In the laboratory, Nd (limiting value at 0 K; ultrasonic or calorimetric, not stated which) shows a Debye temperature of 163.2 K.
According to lab measurements, Ce (low-temperature limit (0 K)) has a Debye temperature of 136 K.
In the laboratory, Ca (Debye fit to specific heat over the temperature range, calorimetric, 22 to 62 K) shows a Debye temperature of 226 K.
In the laboratory, ZnS (P63mc, wurtzite, calorimetric, 298 K) shows a Debye temperature of 351 K.
According to lab measurements, Nb (bcc, mean value) has a Debye temperature of 275 K.
According to lab measurements, Pr (Debye fit near T/theta = 0.3, calorimetric) has a Debye temperature of 120 K.
In the laboratory, Cd (elastic, 0 K) shows a Debye temperature of 212 K.
In the laboratory, Au (from low-temperature T^3 heat capacity, calorimetric) shows a Debye temperature of 162 K.
According to lab measurements, Np (low-temperature value) has a Debye temperature of 188 K.
According to lab measurements, FeSi (calorimetric) has a Debye temperature of 515 K.
In the laboratory, C (Fd-3m, diamond, from measurements near half the Debye temperature) shows a Debye temperature of 2200 K.
According to lab measurements, NaCl (from elastic constants extrapolated to 0 K, elastic, 0 K) has a Debye temperature of 321 K.
In the laboratory, Ag (low-temperature limit, data above 1 K, calorimetric) shows a Debye temperature of 229 K.
According to lab measurements, Si (calorimetric, 0 K) has a Debye temperature of 647 K.
In the laboratory, YbCu2Si2 (polycrystal, from T^3 term at 10-14 K, including 4f electronic contribution, calorimetric) shows a Debye temperature of 334 K.
In the laboratory, Ag2Se (298 K) shows a Debye temperature of 141 K.